## SiC (P63mc, 4H, annealed contact, effective barrier of inhomogeneous contact, with W)
Measured results
Schottky barrier for electrons: 1.15 eV

## GaAs ((110) face, n-type, cleaved in situ, with Pd)
Measured results
Schottky barrier for electrons: 0.85 eV

## Si ((111) face, n-type, NiSi2 reacted from Ni film, mixed A and B grains, typical value, with NiSi2)
Measured results
Schottky barrier for electrons: 0.72 eV

## SiO2 (amorphous, film, with Mg)
Measured results
Schottky barrier for electrons: 2.25 eV

## Ga2O3 (C2/m, film, β, n-type HVPE epilayer, before irradiation, ideality factor 1.13-1.21, with Ni, 300 K)
Measured results
Schottky barrier for electrons: 1.17 eV

## SiC (4H, n-type epilayer, approximate value, with Ni)
Measured results
Schottky barrier for electrons: 1.6 eV

## ZnO ((000-1) face, chemically cleaned, air exposed; ideality factor 1.1, with Ag)
Measured results
Schottky barrier for electrons: 0.77 eV

## Ge ((100) face, n-type, P incorporated at interface, with NiGe)
Measured results
Schottky barrier for electrons: 0.51 eV

## TiO2 (amorphous, film, ideality factor 15.6, ALD film, nanostructured Au contacts, with Au, 303 K)
Measured results
Schottky barrier for electrons: 0.75 eV

## Mn2V2O7 (film, sputtered Pt, at 0.35 V forward bias, with Pt)
Measured results
Schottky barrier for electrons: 0.45 eV

## Ge ((001) face, 1e+15 carriers per cm³, n-type, with thin MgO interlayer between Fe and Ge, with Fe)
Measured results
Schottky barrier for electrons: 0.35 eV

## SiC (P63mc, (0001) face, 4H, n-type, as-deposited contact, with Ti)
Measured results
Schottky barrier for electrons: 1.1 eV

## SiO2 (amorphous, film, metal Fermi level to oxide conduction band edge, with Au)
Measured results
Schottky barrier for electrons: 4.1 eV

## Si ((111) face, n-type Si, type B epitaxial silicide, with NiSi2)
Measured results
Schottky barrier for electrons: 0.79 eV

## SiC (P63mc, 4H, C-face, hydrogen-terminated before metallization, with Au)
Measured results
Schottky barrier for electrons: 2.1 eV

## Ge ((100) face, n-type, sputtered Pt, ideality factor 1.08, with Pt)
Measured results
Schottky barrier for electrons: 0.57 eV